Reported measurements

KH2PO4 (tetragonal, along c) | lab-measured | linear thermal expansion coefficient 39.2 10⁻⁶/K
InN | lab-measured | linear thermal expansion coefficient 4 10⁻⁶/K
U3O8 (293 K) | lab-measured | linear thermal expansion coefficient 0.8 10⁻⁶/K
HfO2 (monoclinic, along b, 301 to 1176 K) | lab-measured | linear thermal expansion coefficient 1.4 10⁻⁶/K
Dy (P63/mmc, powder, hcp, average over axes, from lattice constants, 190 to 302 K) | lab-measured | linear thermal expansion coefficient 9 10⁻⁶/K
Pd (473 K) | lab-measured | linear thermal expansion coefficient 12.1 10⁻⁶/K
CdTe (F-43m, zincblende, 300 K) | lab-measured | linear thermal expansion coefficient 5.5 10⁻⁶/K
HfV2O7 (negative expansion regime, above about 120 C) | lab-measured | linear thermal expansion coefficient -7.2 10⁻⁶/K
Y3Al5O12 (garnet) | lab-measured | linear thermal expansion coefficient 7 10⁻⁶/K
Mo (288 to 298 K) | lab-measured | linear thermal expansion coefficient 5.44 10⁻⁶/K
SiC (293 to 1773 K) | lab-measured | linear thermal expansion coefficient 4.7 10⁻⁶/K
Cu (sheet glued on graphite, 298 to 403 K) | lab-measured | linear thermal expansion coefficient 17.5 10⁻⁶/K
SiC (whisker) | lab-measured | linear thermal expansion coefficient 2.5 10⁻⁶/K
Mn (298 K) | lab-measured | linear thermal expansion coefficient 21 10⁻⁶/K
Si3N4 (ceramic, β, hot-pressed) | lab-measured | linear thermal expansion coefficient 3 10⁻⁶/K
W (293 to 373 K) | lab-measured | linear thermal expansion coefficient 5 10⁻⁶/K